By experiment, one obtains for Pt (973.2 K) a resistivity of 34.3 μΩ cm.
Measurements on Zr77Rh23 (amorphous, film, 300 K) yield a resistivity of 165 μΩ cm.
Measurements on Sc (hexagonal, 298 K) yield a resistivity of 50.9 μΩ cm.
Measurements on Pd0.55Pt0.45 (about 40 wt% Pd, solid solution, 293 K) yield a resistivity of 28.5 μΩ cm.